Laboratory data

formula, source, density [g/cm³]
CdO, measured, 8.2
NbBr4, measured, 4.72
"KMg3AlSi3O10F2 (fluorophlogopite, synthetic mica)", measured, 2.8
"K6HgSe4 (hexagonal, X-ray density)", measured, 3.404
"Se (amorphous, red amorphous powder, from specific gravity)", measured, 4.25
(Na2O)6(P2O5)(V2O5)6(MoO3)12(H2O)48 (printed as specific gravity), measured, 2.0558
"Cr3S4 (brezinaite, X-ray density)", measured, 4.12
AgOCN (293 K), measured, 4
U (orthorhombic), measured, 19.04
CdAl2Te4 (tetragonal), measured, 5.1
"Lu0.7Y0.3AlO3 (Pnma, perovskite, Ce-doped)", measured, 7.5
"Cu2S (chalcocite, 298 K)", measured, 5.792
Cs2CdSn3Se8 (orthorhombic), measured, 4.845
HBO2 (β (monoclinic)), measured, 2.044
Ag2HgI4 (powder), measured, 6.08
"Bi (R-3m, A7, 293 K)", measured, 9.88